Experimental results

When Au4V (ordered, annealed, 80 K) is measured, the linear thermal expansion coefficient is 8.9 10⁻⁶/K.
When Ca0.5Zr2(PO4)3 (powder, NZP type, along a, 298 to 1273 K) is measured, the linear thermal expansion coefficient is -2.6 10⁻⁶/K.